Reported measurements

MnO2 (ramsdellite) by measurement -> unit cell a = 4.533 Å, b = 9.27 Å, c = 2.866 Å
NH4BeF3 (orthorhombic cell; symmetry possibly monoclinic) by measurement -> unit cell a = 4.61 Å, b = 12.85 Å, c = 5.777 Å